Laboratory data

Experiment gives PbO (Pbcm, yellow, orthorhombic (massicot), 303 K) a density of 9.63 g/cm³. Experiments find that Fe1.02Mn0.92Mg0.04SiO4 (Pnma, olivine) has a density of 4.248 g/cm³. Experiments find that TiBr4 (monoclinic) has a density of 3.33 g/cm³. Experiment gives KMg3AlSi3O10(OH)2 (phlogopite) a density of 2.82 g/cm³. Experiments find that Zn (given as specific gravity) has a density of 7.13 g/cm³. Experiment gives MnS (Manganblende) a density of 3.99 g/cm³. Experiment gives Te (trigonal, 298 K) a density of 6.25 g/cm³. Experiments find that (K0.77Na0.16Ba0.05)Mg3(Al1.05Si2.95)O10(OH)0.7F1.3 (C2/m, phlogopite 1M, from X-ray cell) has a density of 2.872 g/cm³.